Reported measurements

When Fe0.903Si0.097 (K1; 5.1 wt% Si, 77 K) is measured, the magnetic anisotropy constant is 0.0355 MJ/m³. Researchers measured Ni (173 K) and found that its magnetic anisotropy constant is -0.03 MJ/m³. Researchers measured Ho3Fe5O12 (garnet, 80 K) and found that its magnetic anisotropy constant is -0.08 MJ/m³. When MnBi is measured, the magnetic anisotropy constant is 0.89 MJ/m³.